BPO4 (tetragonal) by measurement -> unit cell a = 4.342 Å, c = 6.645 Å
MnGaF5 (α, monoclinic) by measurement -> unit cell a = 8.56 Å, b = 6.26 Å, c = 7.41 Å
Li2Sr2Al(PO4)3 (monoclinic) by measurement -> unit cell a = 4.945 Å, b = 22.088 Å, c = 8.632 Å
Ni3N (ε-Fe3N type) by measurement -> unit cell a = 2.667 Å, c = 4.312 Å